Values from experiment

SiO2 (low tridymite (monoclinic), 273 to 373 K) | measured | linear thermal expansion coefficient 21 10⁻⁶/K